Laboratory data

Experiments find that Si (film, apparent gap, heavily As-doped n+, about 1e20 cm-3, narrowed by doping, base current Arrhenius plot) has a band gap of 1.02 eV. Experiments find that ZnIn2Se4 (I-4, thiogallate, indirect, optical, 300 K) has a band gap of 1.74 eV. Experiments find that LiTaO3 has a band gap of 4.8 eV. Experiments find that SiC (F-43m, 3C, indirect, below 5 K) has a band gap of 2.4 eV. Experiments find that Si (indirect, 300 K) has a band gap of 1.12 eV. Experiments find that AgCl (indirect, 300 K) has a band gap of 2.99 eV. Experiment gives ZnSe (300 K) a band gap of 2.6 eV. Experiment gives BaTiO3 (perovskite, approximate, undoped) a band gap of 3.2 eV. Experiments find that GaAs (film, solar cell absorber layer on SiGe/Si) has a band gap of 1.4 eV. Experiments find that PtSb2 (thermal gap, extrapolated to 0 K, Te-doped, resistivity and Hall effect, 0 K) has a band gap of 0.11 eV. Experiments find that Na2W4O13 (layered structure) has a band gap of 3.1 eV. Experiment gives MoSi2N4 (film, 2D layer grown by CVD) a band gap of 1.94 eV. Experiments find that SrCdGeS4 (orthorhombic) has a band gap of 2.6 eV. Experiments find that InAs (zero-temperature gap Eg0) has a band gap of 0.43 eV. Experiments find that Y2O3 has a band gap of 6.2 eV. Experiment gives Zn3Pb3TeP2O14 (trigonal) a band gap of 4.9 eV. Experiment gives Bi2PrNbO7 a band gap of 2.26 eV. Experiment gives In2O3(ZnO)3 (lamellar, wurtzite-type ZnO slabs interspersed with InO3 lamella) a band gap of 2.6 eV. Experiments find that Hg3Se2Cl2 (cubic) has a band gap of 3.2 eV. Experiment gives As2Te3 (P21/c) a band gap of 0.5 eV. Experiment gives CdTe (band-to-band recombination line, very pure material, photoluminescence) a band gap of 1.6 eV. Experiment gives ZrO2 (nominal reported gap) a band gap of 5.6 eV. Experiments find that ZnSe (F-43m, zinc blende, 300 K) has a band gap of 2.64 eV. Experiments find that TiO2 (P42/mnm, rutile, indirect, E perpendicular to c, electroreflectance, in the basal plane, 80 K) has a band gap of 3.0 eV.